Reported measurements

[lab-measured] Ta (modulus in tension): Young's modulus = 186 GPa